Values from experiment

- HoNi2B2C (I4/mmm, 77 K): elastic constant C33 (measured) 282.9 GPa